{"formula": "CeRhIn5", "source": "experimental", "magnetic order": "antiferromagnetic"}
{"formula": "Tb (lowest-temperature phase)", "source": "experimental", "magnetic order": "ferromagnetic"}
{"formula": "Fe7Si8O22(OH)2 (grunerite)", "source": "experimental", "magnetic order": "antiferromagnetic"}
{"formula": "Ce0.9La0.1Ru2Si2 (I4/mmm, ThCr2Si2 type, incommensurate spin-density wave)", "source": "experimental", "magnetic order": "antiferromagnetic"}
{"formula": "Ho0.1Dy0.9", "source": "experimental", "magnetic order": "ferromagnetic"}
{"formula": "ZrZn2 (Fd-3m, MgCu2 type, weak ferromagnet)", "source": "experimental", "magnetic order": "ferromagnetic"}
{"formula": "Ge0.89Mn0.07Eu0.04Te (rhombohedral, p-type, about 10^21 holes per cm3, nominal composition)", "source": "experimental", "magnetic order": "ferromagnetic"}
{"formula": "Cd0.3Mn0.7Te", "source": "experimental", "magnetic order": "antiferromagnetic"}
{"formula": "MnS (α)", "source": "experimental", "magnetic order": "antiferromagnetic"}
{"formula": "TbAs", "source": "experimental", "magnetic order": "antiferromagnetic"}
{"formula": "FeF2 (tetragonal, rutile-related)", "source": "experimental", "magnetic order": "antiferromagnetic"}
{"formula": "UNi2Al3 (spin density wave)", "source": "experimental", "magnetic order": "antiferromagnetic"}